Measurements on GaAs ((100) face, sputtered and/or annealed clean surface, with W) yield a Schottky barrier for electrons of 0.66 eV. Measurements on GaAs0.67P0.33 ((001) face, n-type, laterally homogeneous, image-force lowering not corrected, with Au) yield a Schottky barrier for electrons of 1.16 eV. Measurements on GaAs (n-type, with NiAl) yield a Schottky barrier for electrons of 0.73 eV. Measurements on InP ((110) face, n-type, clean UHV-cleaved surface, with Pd) yield a Schottky barrier for electrons of 0.41 eV. Measurements on GaAs (n-type FET gate junction, barrier taken as V_B/n in fit with ideality factor n, with Al, 228 K) yield a Schottky barrier for electrons of 0.811 eV. By experiment, one obtains for TiO2 (35 nm sputtered Au, in air, barrier raised by adsorbed oxygen, with Au, 298 K) a Schottky barrier for electrons of 0.95 eV. Measurements on SiC (F-43m, film, 3C (beta, zincblende), n-type, with Au) yield a Schottky barrier for electrons of 1.1 eV. Measurements on SiC (6H, before anneal, primary barrier of inhomogeneous contact, with Ni) yield a Schottky barrier for electrons of 1.017 eV.